## Al0.2Ga0.8N (film, relative to α-Fe; dilute implanted 57Fe probe, high-spin Fe3+ on Ga/Al site, 0.6 T applied, for Fe, 298 K)
Experimental results
isomer shift: 0.12 mm/s

## Y2Fe14B (8j1 site, vs alpha-Fe, for Fe, 298 K)
Experimental results
isomer shift: -0.05 mm/s

## K3Fe(CN)5(CO) (centre shift relative to sodium nitroprusside, low-spin Fe(II), for Fe, 298 K)
Experimental results
isomer shift: 0.15 mm/s

## (NH4)2TeCl6 (relative to 125I(Cu) source, for Te, 78 to 80 K)
Experimental results
isomer shift: 1.95 mm/s

## Na2MgFeF7 (powder, relative to alpha-Fe at room temperature, for Fe, 4 K)
Experimental results
isomer shift: 0.55 mm/s

## SnWO4 (alpha, against BaSnO3 at room temperature, for Sn, 77 K)
Experimental results
isomer shift: 3.48 mm/s

## EuCl2 (against Eu3+ in samarium oxide, Eu-151 21.6 keV, for Eu)
Experimental results
isomer shift: -14.1 mm/s

## NH4SnBr3 (relative to SnO2, liquid nitrogen temperature, for Sn)
Experimental results
isomer shift: 3.79 mm/s

## YbSO4 (against TmAl2, 170Yb, for Yb)
Experimental results
isomer shift: -0.42 mm/s

## Fe2O3 (R-3c, powder, α (corundum-related), relative to α-iron; Mg-doped (2.32% Mg), for Fe, 298 K)
Experimental results
isomer shift: 0.38 mm/s

## I2 (against ZnTe source, for I)
Experimental results
isomer shift: 0.83 mm/s

## ZnMnFeO4 (relative to Fe metal, for Fe, 295 K)
Experimental results
isomer shift: 0.33 mm/s

## Fe4(Fe(CN)6)3 (Turnbull's blue, low-spin Fe(II) site, relative to iron metal at room temperature, for Fe, 77 K)
Experimental results
isomer shift: -0.07 mm/s

## Fe3(PO4)O3 (Fe(III), relative to α-iron, for Fe, 295 K)
Experimental results
isomer shift: 0.34 mm/s

## Fe2TiO5 (powder, pseudobrookite, orthorhombic, against iron metal, 4c site, prepared at 900 °C for 4 h, for Fe, 298 K)
Experimental results
isomer shift: 0.38 mm/s

## NpCl4 (relative to NpAl2, for Np)
Experimental results
isomer shift: -3.4 mm/s

## FeTiO3 (powder, ilmenite, relative to alpha-Fe, natural mineral in ore, for Fe, 298 K)
Experimental results
isomer shift: 0.97 mm/s

## RbFe(SO4)2(H2O)12 (relative to Fe metal, for Fe, 300 K)
Experimental results
isomer shift: 0.38 mm/s

## Fe3(PO4)2(H2O)8 (vivianite, vs room-temperature alpha-Fe; Fe2+ at M2; natural, partly oxidised, for Fe, 298 K)
Experimental results
isomer shift: 1.23 mm/s

## EuCl2 (151Eu, Eu2+, against Eu2O3, for Eu, 298 K)
Experimental results
isomer shift: -14.33 mm/s

## SnTaS2 (relative to BaSnO3, for Sn, 78 K)
Experimental results
isomer shift: 3.19 mm/s

## Sn (β, 119Sn, against BaSnO3 at 300 K, for Sn)
Experimental results
isomer shift: 2.555 mm/s

## LiI (129I, relative to ZnTe source, for I, 80 K)
Experimental results
isomer shift: -0.38 mm/s

## Er0.5Mo6Se8 (against Ho0.4Y0.6H2 source, for Er, 4.24 K)
Experimental results
isomer shift: -0.15 mm/s